Measured properties

Experiments find that AsS (β, realgar, 298.15 K) has a heat capacity of 47 J/(mol K).

Experiments find that TlH2PO4 (298 K) has a heat capacity of 124.14 J/(mol K).

Experiment gives Gd (273 K) a heat capacity of 46.72 J/(mol K).

Experiment gives Fe2O3 (R-3c, hematite, 298 K) a heat capacity of 103.9 J/(mol K).

Experiment gives Ir (298 K) a heat capacity of 25.2 J/(mol K).

Experiment gives BeO (298 K) a heat capacity of 25.2 J/(mol K).

Experiment gives HgO (298.15 K) a heat capacity of 45.79 J/(mol K).

Experiment gives BaCO3 (α, witherite, 298 K) a heat capacity of 88.04 J/(mol K).

Experiment gives As2O3 a heat capacity of 105.7 J/(mol K).

Experiment gives CaO (298 K) a heat capacity of 43.2 J/(mol K).

Experiment gives TaN (hexagonal) a heat capacity of 37 J/(mol K).

Experiments find that Al (298 K) has a heat capacity of 24.29 J/(mol K).

Experiments find that Cu (polycrystal, microwave-sintered pure copper, 298 K) has a heat capacity of 24.3 J/(mol K).

Experiment gives Al (labelled pure) a heat capacity of 24.1 J/(mol K).

Experiments find that NaCl has a heat capacity of 53.8 J/(mol K).

Experiments find that Ce (mean over range, 273 to 373 K) has a heat capacity of 26.3 J/(mol K).

Experiment gives CsCl (279.54 K) a heat capacity of 52.08 J/(mol K).

Experiments find that C (graphite, 298.15 K) has a heat capacity of 8.526 J/(mol K).

Experiments find that KCl (298 K) has a heat capacity of 51.3 J/(mol K).

Experiment gives Gd3Ga5O12 (garnet, Nd-doped) a heat capacity of 384 J/(mol K).

Experiments find that U (depleted uranium, 298 K) has a heat capacity of 27.9 J/(mol K).

Experiments find that Cu (approximate value, temperature nominal, 273 K) has a heat capacity of 24.1 J/(mol K).

Experiments find that Eu2O3 (monoclinic) has a heat capacity of 121.74 J/(mol K).

Experiment gives Mg3Si2O5(OH)4 (chrysotile, 298 K) a heat capacity of 273.68 J/(mol K).